Laboratory data

CdS (amorphous Si on cleaved CdS, staggered gaps, with Si, Si's edge is higher) by measurement -> size of the valence band offset 1.6 eV
Ga2O3 (Al2O3 by PVD, with Al2O3, Al2O3's edge is higher) by measurement -> size of the valence band offset 0.86 eV
CeO2 (film, approximate, core-shell nanowires, partially reduced ceria shell, with WO3, CeO2's edge is higher) by measurement -> size of the valence band offset 0.5 eV
GaAs (extrapolated to zero bias, p-type GaAs, with Al0.38Ga0.62As, GaAs's edge is higher) by measurement -> size of the valence band offset 0.19 eV